Measured properties

By experiment, one obtains for Na3AlF6 (P21/c, at 589 nm, cryolite) a birefringence of 0.001.
By experiment, one obtains for Fe7Si8O22(OH)2 (at 589 nm, grunerite) a birefringence of 0.043.
By experiment, one obtains for S (at 589 nm, mineral sulfur) a birefringence of 0.287.
Measurements on KAlSi3O8 (at 589 nm, adularia) yield a birefringence of 0.005.
By experiment, one obtains for Ca2B6O11(H2O)5 (at 589 nm, colemanite, natural mineral, gamma minus alpha) a birefringence of 0.028.
Measurements on SnO2 (at 589 nm, cassiterite) yield a birefringence of 0.1.
Measurements on BaTiO3 (tetragonal, approximate value) yield a birefringence of 0.05.
Measurements on Rb2Mn(SO4)2(H2O)6 (at 589 nm, monoclinic Tutton's salt) yield a birefringence of 0.014.
By experiment, one obtains for CaF2 (film, evaporated film, from columnar microstructure, optic axis normal to film) a birefringence of 0.0025.
By experiment, one obtains for Ca3SiO5 a birefringence of 0.009.
Measurements on SnO2 (P42/mnm, at 589 nm, cassiterite) yield a birefringence of 0.098.
Measurements on Ca6Si6O17(OH)2 (at 589 nm, xonotlite) yield a birefringence of 0.01.